Experimental results

formula	Young's modulus (lab-measured) [GPa]
BaTiO3 (ceramic, ceramic of density 5500 kg/m3, 293 K)	100
SiC (whisker, along its length)	483
Ni (commercially pure nickel (Ni 200), 573 K)	190
SiC (ceramic, sintered, density 3.1 g/cm3)	414
BeO (ceramic, 99.5% BeO, density 2.85-2.88 g/cm3)	352
B (rhombohedral)	400
ZrH1.85 (polycrystal, 293 K)	69
Al87Ni8.7Ce4.3 (amorphous)	46
SiO2 (amorphous, film, dry-grown oxide)	57
Ti (>99% pure)	107
Nb (Im-3m, bcc, 298 K)	103
ZrSiO4 (ceramic, zircon, sintered, 5-15% porosity)	210
YBa2Cu3O7 (along c)	143
Sb (293 K)	81
Al2O3 (ceramic, pore-free, 298 K)	380
BeO (ceramic)	276
Nb (bcc, 293 K)	103
Al2O3 (ceramic, orthopedic-grade alumina)	366
In0.005PbSe (polycrystal, hot pressed)	66
Ag (in tension)	76
Zn (derived from elastic compliances, along c)	35
Au (annealed at 1173 K, 293 K)	77
Ti (80 K)	129
Ti (α (hexagonal), 298 K)	115
Ca5(PO4)3F	120
Al (99.6% pure, annealed, 773 K)	49
Ag (polycrystal, hard-drawn wire, along wire axis)	78
SiO2 (amorphous, glass)	70
TiAl (γ)	176
(ZrO2)0.972(Y2O3)0.028 (ceramic, tetragonal, 99.9% dense, sintered at 1400 C, minor cubic phase)	217
Na (Im-3m, bcc)	6.8
Al12Mg17 (β, β precipitate in AZ61 alloy, 4 mN load)	76